compound & method & standard entropy [cal/(mol K)] \\
\hline
Pd (298 K) & experiment & 8.9 \\
Gd (298 K) & experiment & 16 \\
RbBr (298 K) & experiment & 26 \\
CaSeO4(H2O)2 (298 K) & experiment & 53 \\
K (298 K) & experiment & 15 \\
Li2SO4 (298 K) & experiment & 27 \\
Zn (298 K) & experiment & 9.8 \\
MgO (298 K) & experiment & 6.4 \\
FeS (troilite, 298 K) & experiment & 14 \\
HgCl (298 K) & experiment & 23 \\
CeTe (298 K) & experiment & 23 \\
Fe3O4 (magnetite, 298 K) & experiment & 35 \\
FeMoO4 (298 K) & experiment & 31 \\
AlBr3 (298 K) & experiment & 43 \\
SiO2 (β, low-temperature form, labelled β, 298 K) & experiment & 10 \\
NiTe2 (298 K) & experiment & 29 \\
In2O3 (298 K) & experiment & 25 \\
Hg(CN)2 (298 K) & experiment & 27 \\
BeAl6O10 (298 K) & experiment & 42 \\
CuO (298 K) & experiment & 9.8 \\
Mg(OH)2 (brucite, 298 K) & experiment & 15 \\
Sb2Te3 (298 K) & experiment & 59 \\
Pb(IO3)2 (298 K) & experiment & 75 \\
FeS (pyrrhotite, 298 K) & experiment & 14 \\
Ir (Fm-3m, fcc, 298 K) & experiment & 8.5 \\
CaSiO3 (pseudowollastonite, 298 K) & experiment & 21 \\
CdS (greenockite, 298.15 K) & experiment & 17 \\
PuF6 (298 K) & experiment & 53 \\
PuC0.869 (298 K) & experiment & 17 \\
CoFe2O4 (298 K) & experiment & 34 \\
Se (298.15 K) & experiment & 10 \\
BiI3 (298 K) & experiment & 54 \\